Reported measurements

Measurements on Si (some tabulated values extrapolated from lower temperatures, for Ni, 1473 K) yield a solid solubility of 6e+17 per cm³.
Measurements on InAs (codoped, Zn/S = 3:1, total Zn + S, for Zn + S, 1173 K) yield a solid solubility of 5.8e+20 per cm³.
By experiment, one obtains for Si (at the melting point, for C, 1687 K) a solid solubility of 3e+17 per cm³.
By experiment, one obtains for Si (for Mn, 1473 K) a solid solubility of 1.5e+16 per cm³.
Measurements on Si (near-intrinsic Si, equilibrium with liquid phase, for Au, 1273 K) yield a solid solubility of 1.6e+16 per cm³.
By experiment, one obtains for SiC (P63mc, 6H, at above 2500 C, for Ta) a solid solubility of 2e+17 per cm³.
Measurements on GaP (substitutional O on P site, p-type, doped with 6e17 Zn per cm3, approximate, for O, 1298 K) yield a solid solubility of 3e+17 per cm³.
By experiment, one obtains for SiC (film, (000-1) face, epitaxial growth on (000-1) face, for Ga, 2073 K) a solid solubility of 2.8e+18 per cm³.